According to lab measurements, B2O3 (amorphous, glass, 298 K) has a formation enthalpy of -1252.2 kJ/mol.
According to lab measurements, LiBF4 (orthorhombic, 298.15 K) has a formation enthalpy of -1876 kJ/mol.